Reported measurements

In the laboratory, K5P3O10 (at 589 nm, along c) shows a refractive index of 1.516.
In the laboratory, PbZnSiO4 (at 589 nm, larsenite, greatest principal value) shows a refractive index of 1.96.
In the laboratory, GaP (at 1000 nm, 300 K) shows a refractive index of 3.17.
In the laboratory, Si (amorphous, at 632 nm, 298 K) shows a refractive index of 4.2.
According to lab measurements, MgF2 (at 640 nm, in the basal plane, 298 K) has a refractive index of 1.3769.
In the laboratory, Pb2SiO4 (at 589 nm, middle principal value) shows a refractive index of 2.15.
In the laboratory, Ta2O5 (film, at 550 nm) shows a refractive index of 2.07.
According to lab measurements, Fe2(SO4)2O(H2O)7 (P-1, at 589 nm, amarantite, middle principal value) has a refractive index of 1.598.